Reported measurements

HfBe2 (P6/mmm, AlB2 type) by measurement -> unit cell a = 3.787 Å, c = 3.159 Å
LiAlSi2O6(H2O) (bikitaite) by measurement -> unit cell a = 8.606 Å, b = 4.962 Å, c = 7.6 Å